{"formula": "IrAsTe (pyrite type, 298 K)", "source": "measured", "density [g/cm³]": 11.19}
{"formula": "LiCl(H2O) (298 K)", "source": "measured", "density [g/cm³]": 1.78}
{"formula": "NH4Al(SO4)2(H2O)12 (tschernigite, cubic)", "source": "measured", "density [g/cm³]": 1.64}
{"formula": "Y2O3 (cubic)", "source": "measured", "density [g/cm³]": 5}
{"formula": "Pt (specific gravity)", "source": "measured", "density [g/cm³]": 21.4}
{"formula": "NaCa3(UO2)(CO3)3(SO4)F(H2O)10 (schroeckingerite)", "source": "measured", "density [g/cm³]": 2.5}
{"formula": "MoS2 (given as specific gravity)", "source": "measured", "density [g/cm³]": 4.9}
{"formula": "Fe4(AsO4)3(SO4)(OH)(H2O)15 (zykaite)", "source": "measured", "density [g/cm³]": 2.51}
{"formula": "PbUO2SiO4(H2O) (kasolite)", "source": "measured", "density [g/cm³]": 6.46}
{"formula": "Ta2C (hexagonal close-packed)", "source": "measured", "density [g/cm³]": 15.22}
{"formula": "CsCN", "source": "measured", "density [g/cm³]": 3.34}
{"formula": "FeO(OH) (Pnma, α (goethite), X-ray density, 298 K)", "source": "measured", "density [g/cm³]": 4.269}
{"formula": "AuCl (orthorhombic, 298 K)", "source": "measured", "density [g/cm³]": 7.6}
{"formula": "CoB (291 K)", "source": "measured", "density [g/cm³]": 7.25}
{"formula": "PbF2 (α)", "source": "measured", "density [g/cm³]": 8.37}
{"formula": "ZnWO4 (P2/c, sanmartinite (wolframite type), X-ray density, 298 K)", "source": "measured", "density [g/cm³]": 7.872}
{"formula": "SiO2 (middle tridymite (hexagonal), intermediate form, stable 117-163 C)", "source": "measured", "density [g/cm³]": 2.24}
{"formula": "MgB8O13(H2O)4 (paternoite, specific gravity)", "source": "measured", "density [g/cm³]": 2.11}
{"formula": "S (Fddd, α, specific gravity of mineral)", "source": "measured", "density [g/cm³]": 2.1}
{"formula": "Ce2O3 (288 to 298 K)", "source": "measured", "density [g/cm³]": 6.9}
{"formula": "LuAlO3 (perovskite)", "source": "measured", "density [g/cm³]": 8.34}
{"formula": "PBr5", "source": "measured", "density [g/cm³]": 3.61}
{"formula": "HFeO2 (goethite, specific gravity of mineral)", "source": "measured", "density [g/cm³]": 4.4}
{"formula": "TiO2 (P42/mnm, rutile)", "source": "measured", "density [g/cm³]": 4.25}